Experiment gives Hf2SnC (polycrystal, 211 MAX phase) a linear thermal expansion coefficient of 8.1 10⁻⁶/K.

Experiments find that Ge (diamond structure, 298 K) has a linear thermal expansion coefficient of 5.7 10⁻⁶/K.

Experiments find that Mn3Cu0.4Ge0.6N (antiperovskite, isotropic, across magnetic transition, 250 to 290 K) has a linear thermal expansion coefficient of -65 10⁻⁶/K.

Experiment gives Al (298 K) a linear thermal expansion coefficient of 23.4 10⁻⁶/K.

Experiments find that Y3Al5O12 (Ia-3d, garnet) has a linear thermal expansion coefficient of 7.3 10⁻⁶/K.

Experiments find that SiO2 (amorphous, fused silica, Corning 7940, 273 to 473 K) has a linear thermal expansion coefficient of 0.57 10⁻⁶/K.

Experiments find that SrI2 (SrI2-I orthorhombic, along a) has a linear thermal expansion coefficient of 15.52 10⁻⁶/K.

Experiments find that Mg2SiO4 (ceramic, forsterite, mean up to 200 C) has a linear thermal expansion coefficient of 9.8 10⁻⁶/K.

Experiments find that Zn (P63/mmc, hcp, 273 to 373 K) has a linear thermal expansion coefficient of 29 10⁻⁶/K.

Experiments find that AlSb (polycrystal, provisional evaluated values, 100 K) has a linear thermal expansion coefficient of 0.82 10⁻⁶/K.

Experiments find that KCl (sylvite, 298 K) has a linear thermal expansion coefficient of 33.7 10⁻⁶/K.

Experiment gives Cu0.951Zn0.049 (5 wt% Zn) a linear thermal expansion coefficient of 18 10⁻⁶/K.